Pr0.5Sr0.4Ce0.1MnO3 | experimental | Curie temperature 310 K
La0.4Eu0.3Sr0.3MnO3 (polycrystal, orthorhombic) | experimental | Curie temperature 272 K
Pr0.5Sr0.38Ca0.12MnO3 (perovskite, ferromagnetic metal to paramagnetic insulator; antiferromagnetic at lower temperature) | experimental | Curie temperature 240 K
Er0.50Ho0.50 | experimental | Curie temperature 33 K
La0.7Sr0.3Mn0.5Co0.5O3 (polycrystal) | experimental | Curie temperature 193 K
La0.5Ba0.5CoO3 (R-3c, ceramic) | experimental | Curie temperature 219 K
CuCr2Se4 (spinel) | experimental | Curie temperature 460 K
Pr0.4Dy0.6Al2 (in a field of 19 kOe) | experimental | Curie temperature 62 K
Fe (monolayer, pseudomorphic (110) monolayer on W(110)) | experimental | Curie temperature 282 K
Pr2Fe14C (powder) | experimental | Curie temperature 513 K
La0.6Bi0.4Mn0.6Co0.4O3 (Pnma, polycrystal, orthorhombic perovskite, approximate, glassy ferromagnet) | experimental | Curie temperature 181 K
Dy0.33Ho0.33Er0.33Ni (Pnma, polycrystal, FeB type) | experimental | Curie temperature 40 K
FeRh (Pm-3m, B2, ferromagnetic phase above the first-order transition to antiferromagnet at 350 K) | experimental | Curie temperature 670 K
RbMnFe(CN)6 (LT phase) | experimental | Curie temperature 11.3 K
Fe0.752Pt0.248 | experimental | Curie temperature 437 K
ErRh4B4 (P42/nmc, CeCo4B4 type, below superconducting transition) | experimental | Curie temperature 0.93 K
Ni46.7Mn31.7Ga21.6 (film, austenite, in 0.1 kOe field, nominal 100 nm film) | experimental | Curie temperature 370.2 K
CoCr0.25Ga0.75 (quenched) | experimental | Curie temperature 266 K
La0.6Cd0.4Mn0.6Ti0.4O3 (40 mol% CdTiO3 in LaMnO3) | experimental | Curie temperature 108 K
BaZn2Fe14Al2O27 (ceramic, W-type hexagonal ferrite) | experimental | Curie temperature 588 K
ErRh4B4 (primitive tetragonal, re-entrant, superconductivity destroyed on cooling) | experimental | Curie temperature 0.98 K
TbAl2 | experimental | Curie temperature 114 K
Fe2O3 (γ (maghemite)) | experimental | Curie temperature 848 K
Fe3Ge (cubic) | experimental | Curie temperature 740 K
Mn2Ga (bulk) | experimental | Curie temperature 690 K
Au2MnAl | experimental | Curie temperature 220 K
Co47.3Ni27.7Si15B10 (amorphous, melt-spun ribbon, nominal composition) | experimental | Curie temperature 365 K
Y1.77Gd1.2Dy0.03Fe5O12 (polycrystal, garnet) | experimental | Curie temperature 560 K
Fe79P13B8 (amorphous) | experimental | Curie temperature 616 K
Gd6Mn23H22 (approximate) | experimental | Curie temperature 180 K
CoRh1.5Fe0.5O4 (Fd-3m, spinel) | experimental | Curie temperature 160 K
Mn1.8Sn (P63/mmc, Ni2In type) | experimental | Curie temperature 256 K